Measured properties

Experiments find that In0.12Ga0.88As (acceptor, thick unstrained layer, for Mg) has a defect level above the valence band of 27 meV.
Experiment gives CdTe (acceptor, Cd site, for Na) a defect level above the valence band of 58.7 meV.
Experiments find that Ge (acceptor, 0/-, substitutional, for In) has a defect level above the valence band of 12 meV.
Experiment gives InSb (acceptor, neutral centre Ag0, weakly bound hole, for Ag, 4.5 K) a defect level above the valence band of 29.8 meV.
Experiments find that Ge (for Cd) has a defect level above the valence band of 160 meV.
Experiments find that Ge (shallow acceptor, unstressed, for Ga) has a defect level above the valence band of 11 meV.
Experiment gives CuInSe2 (chalcopyrite, acceptor, for Cu on In antisite) a defect level above the valence band of 50 meV.
Experiments find that Hg0.78Cd0.22Te (acceptor, p-type, for Sb) has a defect level above the valence band of 11 meV.
Experiments find that GaAs (acceptor, As site, optical, for Sn) has a defect level above the valence band of 171 meV.
Experiments find that GaN (P63mc, film, wurtzite, acceptor, approximate, taking donor ionisation energy as 32 meV, for Mg) has a defect level above the valence band of 255 meV.
Experiments find that Ge (acceptor, for In) has a defect level above the valence band of 11.99 meV.
Experiments find that GaAs (acceptor, for Zn) has a defect level above the valence band of 30.7 meV.